Experimental results

## Pt (at 0.55-0.75 of melting point, for Au)
Measured results
activation energy of diffusion: 2.61 eV

## FeO (Fm-3m, NaCl type, for O)
Measured results
activation energy of diffusion: 2.1 eV

## CdTe (for Cu, 370 to 573 K)
Measured results
activation energy of diffusion: 0.67 eV

## SiO2 (amorphous, film, implanted, N2 or dry O2 ambient, for Sb)
Measured results
activation energy of diffusion: 1.32 eV

## PbSe (doped with 0.5 mol% Ag2Se, for Pb, 773 to 1073 K)
Measured results
activation energy of diffusion: 0.543 eV

## GaAs (for Ag, 773 to 1373 K)
Measured results
activation energy of diffusion: 1.5 eV

## NaCl (extrinsic range, impurity-controlled, for Na, 623 to 773 K)
Measured results
activation energy of diffusion: 0.77 eV

## LiC6 (stage-1 graphite intercalation compound, for Li)
Measured results
activation energy of diffusion: 0.6 eV

## Zn (P63/mmc, hcp, for Zn, in the basal plane, 562 to 691 K)
Measured results
activation energy of diffusion: 1 eV

## Si (for Sb)
Measured results
activation energy of diffusion: 4.06 eV

## Pb (for In)
Measured results
activation energy of diffusion: 1.14 eV

## Tl (P63/mmc, hcp, for Ag, along a)
Measured results
activation energy of diffusion: 0.513 eV